Q: What unit cell has been measured for V2C (β, hexagonal)?
A: a = 2.9 Å.

Q: What unit cell has been measured for Zn2TiO4 (Fd-3m, ceramic, cubic spinel, as sintered)?
A: a = 8.47 Å.

Task: give the experimental result for MgMn1.18Al0.82O4 (spinel, solid solution at the cubic-tetragonal composition boundary, 298 K).
Answer: unit cell a = 8.34 Å

Q: What unit cell has been measured for TiO2 (brookite)?
A: a = 9.18 Å, b = 5.45 Å, c = 5.15 Å.

Task: give the experimental result for Cd6Gd (Im-3, 1/1 approximant, Tsai-type).
Answer: unit cell a = 15.44 Å

Q: What unit cell has been measured for NaCuF3 (triclinic distorted perovskite)?
A: a = 5.38 Å, b = 5.55 Å, c = 7.91 Å.

Task: give the experimental result for HI (I4/mmm, A6, cell with 2 molecules as listed, 125 K).
Answer: unit cell a = 4.38 Å

Q: What unit cell has been measured for FeCl2(H2O)2?
A: a = 7.35 Å, b = 8.56 Å, c = 3.64 Å.

Q: What unit cell has been measured for Na3BN2 (monoclinic)?
A: a = 5.72 Å, b = 7.93 Å, c = 7.88 Å.

Task: give the experimental result for YbGeSe3 (triclinic).
Answer: unit cell a = 8.34 Å, b = 8.54 Å, c = 11.68 Å

Task: give the experimental result for MgO (powder, calcined from magnesium chloride at 900 C).
Answer: unit cell a = 4.21 Å

Q: What unit cell has been measured for ScF3 (cubic)?
A: a = 4.01 Å.

Q: What unit cell has been measured for K2.5Bi2.5Ti4O13 (Ruddlesden-Popper type)?
A: a = 5.51 Å, b = 5.54 Å, c = 37.78 Å.

Q: What unit cell has been measured for UPdIn (P-62m, Fe2P type, along a)?
A: a = 7.41 Å.

Task: give the experimental result for HoCo3B2 (P6/mmm, 298 K).
Answer: unit cell c = 3.03 Å

Q: What unit cell has been measured for Cu2SiTe3 (cubic)?
A: a = 5.93 Å.